Reported measurements

[experimental] Ag (polycrystal, fcc, 298 K): shear modulus = 27.1 GPa
[experimental] MgO (along [110], 298 K): shear modulus = 121.9 GPa
[experimental] Sb: shear modulus = 20.6 GPa
[experimental] NaMgF3 (orthorhombic perovskite, isotropic average, 298 K): shear modulus = 46.7 GPa
[experimental] InP (F-43m, zincblende, equals (C11-C12)/2): shear modulus = 22.5 GPa
[experimental] Ti2SC (polycrystal, hexagonal MAX phase, 298 K): shear modulus = 128 GPa
[experimental] Ge (Fd-3m, diamond cubic, square root of c44(c11-c12)/2 from single-crystal constants, 300 K): shear modulus = 52 GPa
[experimental] MnO (Fm-3m, rock salt, Hill average of single-crystal constants, 303 K): shear modulus = 68.9 GPa
[experimental] SiO2 (quartz): shear modulus = 44.3 GPa
[experimental] ZrC (polycrystal, cubic, isotropic average from single-crystal data, 293 K): shear modulus = 170 GPa
[experimental] Ir (Fm-3m, fcc): shear modulus = 209 GPa
[experimental] Mg2SiO4 (wadsleyite (β), aggregate average, 298 K): shear modulus = 115 GPa